Measured properties

composition	refractive index (measured)
GaSe (mid-infrared)	2.6
P (at 589 nm, red, hexagonal (trigonal), along c)	3.2
Ca0.65Na0.35Al1.65Si2.35O8 (at 589 nm, labradorite, triclinic, middle principal value)	1.565
Mg2(CO3)(OH)2(H2O)0.5 (P21/c, at 589 nm, pokrovskite, greatest principal value)	1.619
KAlSi3O8 (at 589 nm, orthoclase (adularia, moonstone), greatest principal value)	1.526
LaF3 (film, nominal value for optical coatings)	1.58
Ca7Mg(SiO4)4 (Pnn2, at 589 nm, bredigite, middle principal value)	1.716
Sb2S3 (at 589.3 nm, stibnite, 293 K)	4.46
Sb2S3 (at 589 nm, stibnite, middle principal value)	4.37
K4P2O7 (at 589 nm, in the basal plane)	1.495
C (Fd-3m, at 700 nm, diamond, Type IIa)	2.4062
NH4H2PO4 (n0, in the basal plane)	1.53
Ca2CrO4(IO3)2 (at 589 nm, dietzeite, least principal value)	1.825
PbSO4 (Pnma, at 589 nm, anglesite, least principal value)	1.877
Na2HAsO4(H2O)7 (at 589 nm, greatest principal value, 298 K)	1.478
(NH4)2HPO4	1.52
CaSO4 (P6222, at 589 nm, γ (soluble anhydrite), in the basal plane)	1.501
Fe2SiO4 (at 589 nm, fayalite, greatest principal value)	1.88
Na2CO3 (at 589 nm, greatest principal value, 298 K)	1.546
LiNbO3 (in the basal plane)	2.2225
PbFCl (P4/nmm, at 656.3 nm, matlockite, in the basal plane)	2.127
Ge (amorphous, film, annealed; zero-frequency limit, electronic part only, 298 K)	4.05
LiNbO3 (at 623.4 nm, 5 mol% MgO-doped, congruent melt, Li/Nb = 0.946, in the basal plane)	2.284
RbBr (at 1550 nm)	1.53